Laboratory data

formula, source, superconducting temperature [K]
C0.75Hf0.05Mo0.95 (highest reported), measured, 14.2
Mo5.25Nb0.75Se8 (hR15 (Mo6PbS8 type)), measured, 6.2